Values from experiment

| formula | density [g/cm³], measured |
|---|---|
| P (Cmce, black, orthorhombic A16) | 2.687 |
| Na (371 K) | 0.951 |
| Pb6Sb14S27 (zinkenite) | 5.36 |
| AgMg (beta', 77 K) | 6.111 |
| Cd (P63/mmc, hcp, 298 K) | 8.642 |
| AgErSe2 (Fm-3m, cubic, NaCl type, solid solution of this composition) | 7.59 |
| InBr2 (orthorhombic, 298 K) | 4.22 |
| Ag8GeTe6 (γ, cubic) | 7.304 |